Experimental results

[lab-measured] TiC (per gram-atom of alloy, calorimetric): Debye temperature = 845 K